{"formula": "EuO (cubic, 298 K)", "source": "experimental", "standard entropy [J/(mol K)]": 82}
{"formula": "TiO (s-A, 298 K)", "source": "experimental", "standard entropy [J/(mol K)]": 34}